Values from experiment

| composition | hole mobility [cm²/(V s)], experimental |
|---|---|
| ZnSe (film, p-type, N-doped, 1.83e17 cm-3 holes at 293 K, Hall, 77 K) | 239 |
| CdTe (F-43m, zincblende, high purity, 300 K) | 100 |
| GaN (P63mc, wurtzite) | 15 |
| GaAs (near-intrinsic impurity level, 500 K) | 70 |